{"formula": "Cr3B4 (orthorhombic)", "source": "experimental", "melting point [°C]": 2070}
{"formula": "CaI2(H2O)6 (congruent melting of the hydrate)", "source": "experimental", "melting point [°C]": 42}
{"formula": "HCl(H2O)3 (solid)", "source": "experimental", "melting point [°C]": -24.4}
{"formula": "RbCl", "source": "experimental", "melting point [°C]": 720}
{"formula": "GdI2", "source": "experimental", "melting point [°C]": 831}
{"formula": "Cs (bcc)", "source": "experimental", "melting point [°C]": 28}
{"formula": "Ca2P2O7 (α)", "source": "experimental", "melting point [°C]": 1352}
{"formula": "BaSnO3 (Pm-3m, cubic perovskite)", "source": "experimental", "melting point [°C]": 1855}
{"formula": "Co (nitrogen gas thermometer scale)", "source": "experimental", "melting point [°C]": 1489.8}
{"formula": "Ti5Si4 (incongruent, peritectic)", "source": "experimental", "melting point [°C]": 1920}
{"formula": "InF3 (hexagonal)", "source": "experimental", "melting point [°C]": 1170}
{"formula": "NH4SO3F", "source": "experimental", "melting point [°C]": 244.7}